{"formula": "W (along [100])", "source": "experimental", "Young's modulus [GPa]": 385}
{"formula": "SiC (fiber)", "source": "experimental", "Young's modulus [GPa]": 406}
{"formula": "SiC (ceramic, α, sintered)", "source": "experimental", "Young's modulus [GPa]": 410}
{"formula": "Si (film, n+ polysilicon, 298 K)", "source": "experimental", "Young's modulus [GPa]": 201}
{"formula": "Nb50Ni50 (amorphous, 298 K)", "source": "experimental", "Young's modulus [GPa]": 132}
{"formula": "SiC (1363 K)", "source": "experimental", "Young's modulus [GPa]": 324}
{"formula": "Ni", "source": "experimental", "Young's modulus [GPa]": 206}
{"formula": "Ir (annealed, 298 K)", "source": "experimental", "Young's modulus [GPa]": 510}